Experimental results

According to lab measurements, KH (Fm-3m, rock salt) has a unit cell of a = 5.711 Å. According to lab measurements, LuRuB2 (orthorhombic LuRuB2 type) has a unit cell of a = 5.809 Å, b = 5.229 Å, c = 6.284 Å. In the laboratory, Rb3Bi (Fm-3m, Fe3Al type (D0_3)) shows a unit cell of a = 8.898 Å. According to lab measurements, Y2SiO5 (monoclinic B2/b, B2/b setting, monoclinic angle is gamma) has a unit cell of a = 14.371 Å, b = 10.388 Å, c = 6.71 Å. In the laboratory, CrAlGe (polycrystal, TiSi2 type, 298 K) shows a unit cell of a = 4.77 Å, b = 8.254 Å, c = 8.725 Å. According to lab measurements, TlNO3 (Pm-3m, cubic B2 (CsCl type)) has a unit cell of a = 4.31 Å. In the laboratory, CsNiF3 (BaNiO3 type) shows a unit cell of a = 6.23 Å, c = 5.22 Å. According to lab measurements, SeZnO3 (powder, orthorhombic perovskite, 298 K) has a unit cell of a = 5.924 Å, b = 7.668 Å, c = 5.042 Å. In the laboratory, CuDy3GeS7 (hexagonal) shows a unit cell of c = 5.755 Å. In the laboratory, LiUF6 (R-3, powder, rhombohedral, LiSbF6 type) shows a unit cell of a = 5.262 Å, c = 14.295 Å. In the laboratory, Co (cF4) shows a unit cell of a = 3.544 Å. According to lab measurements, CaMg(B3O4(OH)3)2(H2O)3 (hydroboracite) has a unit cell of a = 11.769 Å, b = 6.684 Å, c = 8.235 Å. In the laboratory, Cu2Pb7(SO4)4(SiO4)2(OH)2 (wherryite) shows a unit cell of a = 20.789 Å. In the laboratory, O (α, solid oxygen, below -243.3 C) shows a unit cell of a = 5.403 Å, b = 3.429 Å, c = 5.086 Å. In the laboratory, Co (beta, hexagonal close-packed) shows a unit cell of a = 2.502 Å, c = 4.061 Å. According to lab measurements, LuGaMgO4 (R-3m, (1,1)-type) has a unit cell of c = 25.23 Å.